Experimental results

formula	Vickers hardness (measured) [kgf/mm²]
Y3Al5O12 (Ia-3d, (111) face, garnet, 0.5% Nd-doped)	1740
ZrO2 (monoclinic, HV0.05)	1200
SiO2 (amorphous, fused silica, microhardness)	800
Mo (bcc, annealed)	230
V0.927Ga0.073 (polycrystal, swaged and annealed, 41 ppm C)	180
ZnSiP2 (chalcopyrite, microhardness, load 0.2-0.5 N)	1160
Rh (as-cast)	139
Mg17Al12 (second-phase crystals in Mg alloy, 293 K)	183
Pb4FeSb6S14 (jamesonite, natural mineral, 100 g load, granular allotriomorphic sections)	99
WC (ceramic, binderless, 99.2% dense, 200 nm grains)	2925
Ni (film, nickel plate)	340
Pt0.894V0.106 (3 wt% V, solution-treated)	175
Ti (polycrystal, high-purity electrolytic titanium, remelted, rolled and annealed at 700 C in vacuum)	81
SiO2 ((1011) face, 10 um diagonal)	1130
Ta2Be17 (2.5 kg load, 298 K)	1120
Pt0.756Pd0.244 (15 wt% Pd)	90
Pt0.949Ir0.051 (annealed)	90
CaCO3 (calcite)	115
TiB2	2940
Pd0.946Pb0.054 (10 wt% Pb solid solution, annealed at 1000 C)	110